Laboratory data

## Cu3(AsO4)2 (at 589 nm, middle principal value)
Lab-measured results
refractive index: 1.915

## NiO (at 589 nm, bunsenite)
Lab-measured results
refractive index: 2.37

## Fe2O3 (at 671 nm, hematite, in the basal plane)
Lab-measured results
refractive index: 2.988

## K6Ce4(SO4)9(H2O)8 (at 589 nm, greatest principal value)
Lab-measured results
refractive index: 1.565

## YAlO3 (perovskite, Ce-doped)
Lab-measured results
refractive index: 1.95

## ZrF4 (monoclinic)
Lab-measured results
refractive index: 1.59

## SiO2 (at 589.3 nm, cristobalite, 293 K)
Lab-measured results
refractive index: 1.48

## TiO2 (film, at 550 nm, anatase, N-doped, polycrystalline, CVD)
Lab-measured results
refractive index: 2.1

## As10Ge30S60 (amorphous, film, at 632.8 nm, after light exposure, film under 100 nm thick)
Lab-measured results
refractive index: 2.258

## PbCrO4 (P21/c, at 589 nm, crocoite)
Lab-measured results
refractive index: 2.42

## Ca(Al2Si4O12)(H2O)4 (at 589 nm, laumontite, anisotropic crystal)
Lab-measured results
refractive index: 1.52

## SiO2 (at 4000 nm, quartz, read from a plotted curve, in the basal plane)
Lab-measured results
refractive index: 1.469